Reported measurements

[lab-measured] Tc (P63/mmc, hcp, approximate value): superconducting temperature = 7.8 K
[lab-measured] PrRu4As12 (Im-3, polycrystal, filled skutterudite, zero resistance; small impurity phases present): superconducting temperature = 2.4 K
[lab-measured] ScRe2: superconducting temperature = 4.2 K
[lab-measured] ThNiAsN (undoped): superconducting temperature = 4.3 K
[lab-measured] YNi2B2C (I4/mmm, film, grown in situ on MgO at 800 C, highest value obtained): superconducting temperature = 15.3 K
[lab-measured] Br3Mo6Se5 (hP15 (Mo6PbS8)): superconducting temperature = 7.1 K
[lab-measured] YRuB2 (Pnma): superconducting temperature = 7.7 K
[lab-measured] Y2Ba5Cu9O19 (Pmm2, maximum Tc, oxygen content 19-δ): superconducting temperature = 94 K
[lab-measured] Ti3Sb (Pm-3n, A15): superconducting temperature = 6.5 K
[lab-measured] Al (film, deposited on cold substrate): superconducting temperature = 3.3 K
[lab-measured] Tl2Ba2CaCu2O8 (film, 2212, zero-resistance temperature, thin film): superconducting temperature = 102 K
[lab-measured] CeCu2Si2 (tetragonal, S-type (superconducting) sample): superconducting temperature = 0.6 K